Reported measurements

[measured] Na2Ca2Si3O9 (unspecified visible light, greatest principal value): refractive index = 1.599
[measured] Al6(PO4)5(OH)3(H2O)23 (at 589 nm, vashegyite, middle principal value): refractive index = 1.477